Measured properties

PbF2 (at 300 nm, cubic) | measured | refractive index 1.9
HgCl2 (at 589 nm, orthorhombic, anisotropic crystal) | measured | refractive index 1.9
Ca8Si3O14(H2O)3 (at 589 nm, greatest principal value) | measured | refractive index 1.6
Ag (film, at 370 nm) | measured | refractive index 0.06